Reported measurements

Experiment gives As2O3 (cubic (arsenolite)) a density of 3890 kg/m³.
Experiments find that LiBH4 (298 K) has a density of 660 kg/m³.